Laboratory data

| formula | elastic constant C44 [GPa], experimental |
|---|---|
| Co (hexagonal, adiabatic) | 75.5 |